K1.25Pb3.50Bi7.25Se15 (monoclinic) by measurement -> unit cell a = 17.448 Å, b = 4.196 Å, c = 21.695 Å
Li0.5La0.5TiO3 (cubic) by measurement -> unit cell a = 3.871 Å
AgTh2(PO4)3 (298 K) by measurement -> unit cell a = 17.385 Å, b = 6.815 Å, c = 8.148 Å
La0.2Y0.8TiO3 (powder, orthorhombic perovskite, 298 K) by measurement -> unit cell a = 5.395 Å, b = 5.672 Å, c = 7.684 Å
LaB4 (tetragonal) by measurement -> unit cell a = 7.3 Å, c = 4.17 Å
Ba5MnCr2F18 (tetragonal) by measurement -> unit cell a = 20.558 Å, c = 15.422 Å
CeP (Fm-3m, NaCl type) by measurement -> unit cell a = 5.897 Å
CaSO4 (anhydrite) by measurement -> unit cell a = 6.24 Å, b = 6.99 Å, c = 7 Å
LiSrCrF6 (P-31c, LiCaAlF6 type) by measurement -> unit cell a = 5.17 Å, c = 10.34 Å
LiSr4(BO3)3 (Ia-3d) by measurement -> unit cell a = 14.951 Å
CaAl2Si6O16(H2O)8 (tschernichite) by measurement -> unit cell a = 12.88 Å, c = 25.01 Å
Te (P3121, trigonal) by measurement -> unit cell a = 4.456 Å, c = 5.921 Å
CuGaSe2 (I-42d, chalcopyrite, 298 K) by measurement -> unit cell a = 5.61 Å, c = 11 Å
TiBr3 (β) by measurement -> unit cell a = 6.6 Å, c = 6.1 Å
CoAsS (cobaltite (C2)) by measurement -> unit cell a = 5.61 Å
(NH4)6MnMo9O32(H2O)8 (R-3m, powder) by measurement -> unit cell a = 15.82 Å, c = 12.3 Å
Ag (fcc) by measurement -> unit cell a = 4.09 Å
Gd2O3 (cubic cell) by measurement -> unit cell a = 10.813 Å
PbBi2Ta2O9 by measurement -> unit cell c = 25.4 Å
BaTiO3 (tetragonal perovskite type) by measurement -> unit cell a = 3.989 Å, c = 4.029 Å
FeCl2 (R-3m, lawrencite) by measurement -> unit cell a = 3.59 Å, c = 17.56 Å
K2FeC60 (powder, fcc, nominal composition, from Fe3+ chloride) by measurement -> unit cell a = 14.23 Å
NdOBr (P4/nmm, PbFCl type) by measurement -> unit cell a = 4.024 Å
CuTb3.33Pb1.5Se7 (monoclinic) by measurement -> unit cell a = 13.624 Å, b = 4.114 Å, c = 12.645 Å